Measured properties

Measurements on HgCr2Se4 (A site, for Hg, 4.2 K) yield a hyperfine field of 44.6 T.